C2N2(CH2) (Cmc21, orthorhombic, second-order Birch-Murnaghan fit up to 30 GPa) | experimental | bulk modulus 258 GPa
Hf (298 K) | experimental | bulk modulus 109 GPa
Ge (from single-crystal elastic constants) | experimental | bulk modulus 75 GPa
Sn (6-coordinated) | experimental | bulk modulus 50 GPa
Ag (polycrystal, annealed, 99.95% pure, 298 K) | experimental | bulk modulus 102 GPa
YbBa2Cu3O7 (powder, oxygen-deficient O7-δ) | experimental | bulk modulus 155 GPa
U (orthorhombic) | experimental | bulk modulus 100 GPa
PbO2 (III) | experimental | bulk modulus 223 GPa